Experimental results

| composition | melting point [°C], experimental |
|---|---|
| SrCl2 | 863 |
| H2O (P63/mmc, hexagonal ice, air-saturated water) | 0 |
| Ni21P6Sn2 (Fm-3m, ordered C6Cr23 type, congruent) | 991 |
| SrBr2 (tetragonal) | 643 |
| CuSbTe2 | 527 |
| Rb3(AlS2)3(GeS2)7 | 873 |
| TiSi | 1570 |
| YAl (incongruent) | 1165 |
| LiCaAlF6 (P-31c, trigonal) | 810 |
| Pt0.442Rh0.558 | 1945 |
| LiNO3 | 251 |
| NaO2 | 552 |
| Sc2(WO4)3 (Pbcn, orthorhombic, congruent) | 1650 |
| Ba2V2O7 | 986 |
| Rb2TaCl6 (β) | 756 |
| NaMgF3 (congruent) | 1030 |